Values from experiment

Ti (along a, 298 to 973 K) by measurement -> linear thermal expansion coefficient 11.03 10⁻⁶/K
LiAlSiO4 (high eucryptite, in the basal plane) by measurement -> linear thermal expansion coefficient 8.7 10⁻⁶/K